Reported measurements

BaF2 (298 K) | experimental | elastic constant C44 25.68 GPa
Zn (P63/mmc, hcp, 77 K) | experimental | elastic constant C44 44.79 GPa
KBr (473 K) | experimental | elastic constant C44 4.85 GPa
CaO (lime, 298 K) | experimental | elastic constant C44 80.03 GPa